Laboratory data

Researchers measured TlBaSrCaCu2O7 (P4/mmm, ceramic, Tl-1212, zero resistance) and found that its superconducting temperature is 88 K.
When Cr0.67Os0.33 (P42/mnm, D8b) is measured, the superconducting temperature is 1.03 K.
When Zr80Sn20 (Pm-3n, A15, quenched) is measured, the superconducting temperature is 0.92 K.
When In0.17Tl0.83 is measured, the superconducting temperature is 3.19 K.
When Tl2Ba2CaCu2O8 (optimally doped with excess oxygen) is measured, the superconducting temperature is 104 K.
Researchers measured Fe0.09Co0.20Ni0.20Cu0.17Rh0.19Ir0.15Zr2 (I4/mcm, CuAl2 type) and found that its superconducting temperature is 5.7 K.
When Re is measured, the superconducting temperature is 1.698 K.
Researchers measured Nb0.75Zr0.25 (arc-melted, annealed) and found that its superconducting temperature is 10.6 K.
Researchers measured Ti0.981Ir0.019 (α martensite, as-cast) and found that its superconducting temperature is 1.4 K.
When AuIn2 is measured, the superconducting temperature is 0.207 K.
When Tl2Ba2CaCu2O8 is measured, the superconducting temperature is 118 K.
Researchers measured Mo6NdSe8 (R-3, Mo6PbS8 type) and found that its superconducting temperature is 8.2 K.
Researchers measured Zn (hcp) and found that its superconducting temperature is 0.835 K.
When Nb3Al0.5Ga0.5 (highest reported) is measured, the superconducting temperature is 19 K.
When La1.92Ba0.08CuO4 is measured, the superconducting temperature is 28 K.
Researchers measured Fe0.093Co0.194Ni0.113Rh0.271Ir0.329Zr2 (I4/mcm, CuAl2 type) and found that its superconducting temperature is 7.8 K.
When Cd is measured, the superconducting temperature is 0.51 K.
Researchers measured Ba4Y2Cu7O14 (Cmmm, approximate; oxygen content 14+delta) and found that its superconducting temperature is 40 K.
When La1.85Sr0.15CuO4 (resistive midpoint) is measured, the superconducting temperature is 38.1 K.
When Tl2Ba1.8Sr0.2CaCu2O8 (onset) is measured, the superconducting temperature is 113 K.
Researchers measured Al and found that its superconducting temperature is 1.12 K.
When URu2Si2 is measured, the superconducting temperature is 1.35 K.
Researchers measured Zr70Pd30 (amorphous, liquid-quenched) and found that its superconducting temperature is 2.4 K.
When NbN (film, nominal value) is measured, the superconducting temperature is 16 K.
Researchers measured NbB2.5 (P6/mmm, AlB2 type) and found that its superconducting temperature is 6.4 K.
Researchers measured Nb (film, 20 nm thick film) and found that its superconducting temperature is 8.2 K.
When Na0.33K0.02(H2O)1.33CoO2 (fully hydrated, onset, water content about 1.33) is measured, the superconducting temperature is 4.6 K.
Researchers measured Mo6Te8 (R-3, hR15) and found that its superconducting temperature is 1.7 K.
Researchers measured HgBa2CuO4 (Hg-1201, oxygen-excess O4+delta, formal Cu valence +2.25) and found that its superconducting temperature is 83 K.
Researchers measured SmO(Fe0.9Co0.1)As (1111) and found that its superconducting temperature is 15.2 K.
Researchers measured YBa2Cu4O8 (polycrystal, 1-2-4) and found that its superconducting temperature is 80 K.
When (Mo0.8Re0.2)80P10B10 (amorphous, liquid quenched) is measured, the superconducting temperature is 8.71 K.